Measured properties

When TlCl (Pm-3m, CsCl type (B2), 298 K) is measured, the standard entropy is 111.3 J/(mol K). Researchers measured RbI (cubic, 298 K) and found that its standard entropy is 118.8 J/(mol K). When SiO2 (α quartz, 298.15 K) is measured, the standard entropy is 41.5 J/(mol K). When NbC (298 K) is measured, the standard entropy is 34.98 J/(mol K). When NaSe (298 K) is measured, the standard entropy is 62.8 J/(mol K). When PuTe (298 K) is measured, the standard entropy is 107.9 J/(mol K). When Cr3C2 (S298 - S0, without zero-point entropy, 298 K) is measured, the standard entropy is 85.5 J/(mol K). Researchers measured CuSO4 (298 K) and found that its standard entropy is 109.25 J/(mol K).